As measured, GaP (at wavelength near the band-gap wavelength, 298 K) is found to have a refractive index of 3.3.